Measured properties

When Zr (0 K) is measured, the cohesive energy is 6.25 eV per atom.

When I2 (heat of atomization near room temperature) is measured, the cohesive energy is 1.17 eV per atom.

Researchers measured CaF2 (Fm-3m, fluorite) and found that its cohesive energy is 5.35 eV per atom.

When Cs2S is measured, the cohesive energy is 2.74 eV per atom.

Researchers measured Nb (heat of vaporization at room temperature, 298 K) and found that its cohesive energy is 7.59 eV per atom.

When WI3 is measured, the cohesive energy is 3.08 eV per atom.

Researchers measured Fe3O4 (rhombic, 0 K) and found that its cohesive energy is 4.9518 eV per atom.

When Cs (standard sublimation enthalpy) is measured, the cohesive energy is 0.79 eV per atom.

Researchers measured Br (solid, heat of atomization at the melting point) and found that its cohesive energy is 1.22 eV per atom.

Researchers measured LiCl (Fm-3m, NaCl structure) and found that its cohesive energy is 3.42 eV per atom.

Researchers measured La2O3 and found that its cohesive energy is 7.052 eV per atom.

When F (solid) is measured, the cohesive energy is 0.871 eV per atom.